- Cu15Hg11 (powder, rhombohedrally distorted gamma-brass): density (lab-measured) 12.6 g/cm³